Experimental results

Cu(UO2)2(PO4)2(H2O)8 (meta-torbernite) was studied experimentally, and its density equals 3.68 g/cm³. MgCO3(H2O)5 (lansfordite, specific gravity) was studied experimentally, and its density equals 1.69 g/cm³. As measured, BaTiO3 (perovskite, approximate) is found to have a density of 6 g/cm³. RbLaGeS4 (orthorhombic, X-ray density) was studied experimentally, and its density equals 3.663 g/cm³. Na2SO4 (thenardite, orthorhombic) was studied experimentally, and its density equals 2.698 g/cm³. Al2SiO5 (andalusite, specific gravity, rounded) was studied experimentally, and its density equals 3.2 g/cm³. As measured, Y3Al5O12 (cubic, synthetic) is found to have a density of 4.55 g/cm³. As measured, SrEr2S4 (I-43d, Th3P4 type) is found to have a density of 6.04 g/cm³. Na2Ca2Si9Al6O30(H2O)8 (mesolite) was studied experimentally, and its density equals 2.27 g/cm³. As measured, PtAs2 (sperrylite, natural mineral, specific gravity) is found to have a density of 10.58 g/cm³. LiOH (P4/nmm, tetragonal (B10)) was studied experimentally, and its density equals 1.43 g/cm³. K2Ca(SO4)2(H2O) (syngenite) was studied experimentally, and its density equals 2.579 g/cm³.